{"formula": "AlPO4 (296 K)", "source": "experimental", "density [g/cm³]": 2.56}
{"formula": "Li2CrO4(H2O)2 (orthorhombic, from specific gravity)", "source": "experimental", "density [g/cm³]": 2.149}
{"formula": "AgErSe2 (orthorhombic, AgErSe2 type)", "source": "experimental", "density [g/cm³]": 7.25}
{"formula": "Bi (crystallographic or handbook density)", "source": "experimental", "density [g/cm³]": 9.807}
{"formula": "BaSn(PO4)2 (C2/m, X-ray density, 298 K)", "source": "experimental", "density [g/cm³]": 4.369}
{"formula": "Ti4AlN3", "source": "experimental", "density [g/cm³]": 4.7}
{"formula": "MgAl2(PO4)2(OH)2 (P21/c, lazulite)", "source": "experimental", "density [g/cm³]": 3.08}
{"formula": "Mo5Si3 (I4/mcm, tetragonal)", "source": "experimental", "density [g/cm³]": 8.1}
{"formula": "RuBr3 (Pmmn, directly measured density)", "source": "experimental", "density [g/cm³]": 5.42}
{"formula": "Ag11Hg2 (I-43m, eugenite, from X-ray cell)", "source": "experimental", "density [g/cm³]": 10.45}
{"formula": "K2TiSi6O15 (P-1, davanite, measured specific gravity)", "source": "experimental", "density [g/cm³]": 2.76}
{"formula": "Cs2Ag2SnS4 (orthorhombic, calculated from X-ray cell)", "source": "experimental", "density [g/cm³]": 4.796}
{"formula": "CoSe2 (trogtalite, 298 K)", "source": "experimental", "density [g/cm³]": 7.162}
{"formula": "AlBr3 (monoclinic, 298 K)", "source": "experimental", "density [g/cm³]": 3.2}
{"formula": "NiSO4(H2O)6 (retgersite)", "source": "experimental", "density [g/cm³]": 2.07}
{"formula": "SrBr2(H2O)6 (hexagonal, 298 K)", "source": "experimental", "density [g/cm³]": 2.386}